Laboratory data

| formula | heat capacity [J/(mol K)], measured |
|---|---|
| FeCl2 (298 K) | 76.7 |
| CaAl2Si2O8 (anorthite, 298.15 K) | 211.3 |
| BaF2 (298 K) | 71.21 |
| Th (α, 298.15 K) | 27.32 |
| As2O3 (cubic (arsenolite), 298 K) | 95.6 |
| Ni (commercially pure nickel 200) | 26.2 |
| Mo (mean over 0-100 C, 273 to 373 K) | 24.9 |
| KCl (polycrystal, press-forged, lightly Rb-doped) | 48.2 |
| Ag2SO4 (298 K) | 131.45 |
| NaN3 (298 K) | 76.6 |
| C (graphite, 293 K) | 8.32 |
| Na | 27.21 |
| Bi (mean over 0-100 C, 273 to 373 K) | 25.1 |
| U (orthorhombic, 293 K) | 28.6 |
| CaFeSi2O6 (hedenbergite, 298.15 K) | 175.3 |
| V2O4 (298 K) | 117 |
| Li2BeF4 (300 K) | 134.7 |
| CaCO3 (Pnma, aragonite, mean over range, 273 to 373 K) | 86.45 |
| NaAlSi2O6 (jadeite, 298 K) | 174 |
| CoO | 52.6 |
| Cu (Fm-3m, fcc, 293 K) | 24.8 |
| Cu (298.15 K) | 24.435 |
| Fe4N (298.15 K) | 122.59 |
| Tb (300.27 K) | 28.94 |
| Cu3Sn (orthorhombic Cu3Ti type) | 101 |
| B2O3 (298 K) | 62.59 |
| NaCl (rock salt, 273 K) | 53.8 |
| Pt0.442Rh0.558 (60 wt% Pt, 40 wt% Rh, 300 K) | 23.4 |
| TiBr4 (298 K) | 131.5 |
| Mo (298.15 K) | 23.933 |
| AgI (β) | 56.8 |
| ZrBr2 (trigonal, 298 K) | 86.7 |